Values from experiment

formula	band gap (measured) [eV]
PbSe (film, direct)	0.2
PtSe2 (P-3m1, monolayer, 1T, scanning tunneling spectroscopy)	1.8
Ga0.515In0.485P (film, direct, MOVPE grown, 300 K)	1.9
ZnO	3.3
CuLa3GeSe7 (hexagonal, approximate value)	2.0
InP (F-43m, zincblende, direct, low temperature)	1.4
GaN (F-43m, zinc-blende, at the Γ point)	3.2
In0.71Al0.29N (P63mc, film, wurtzite, corrected to zero carrier density (Burstein-Moss shift and renormalization), spectroscopic ellipsometry, 298 K)	1.5